Reported measurements

[measured] NaV2O4F (V-O2' bond, for V-O): bond length = 1.92 Å
[measured] Mg2SiO4 (Pnma, forsterite, mean of 6 in Mg(1) octahedron, for Mg-O): bond length = 2.1 Å
[measured] Ni (P63/mmc, α, hcp, for Ni-Ni, 298 K): bond length = 2.495 Å
[measured] Rb (Im-3m, bcc, for Rb-Rb, 77 K): bond length = 4.858 Å
[measured] Mn7SbAsO12 (Imma, manganostibite, shortest As-O, for As-O): bond length = 1.641 Å
[measured] LiFePO4 (Pnma, olivine, shortest Li-O distance, for Li-O): bond length = 2.087 Å
[measured] MnB2 (AlB2 type, for Mn-B): bond length = 2.31 Å
[measured] Th2CrN3 (Immm, U2CrN3 type, for Th-N): bond length = 2.55 Å